{"formula": "Si (acceptor, substitutional, for Co)", "source": "experimental", "defect level below the conduction band [eV]": 0.38}